Measurements on EuF2 (Fm-3m, fluorite, 80 K) yield a zone-centre TO phonon of 203 cm⁻¹.

By experiment, one obtains for GaN (P63mc, wurtzite, E1, 300 K) a zone-centre TO phonon of 557 cm⁻¹.

By experiment, one obtains for SiC a zone-centre TO phonon of 793 cm⁻¹.

Measurements on Ge (Fd-3m, diamond) yield a zone-centre TO phonon of 305 cm⁻¹.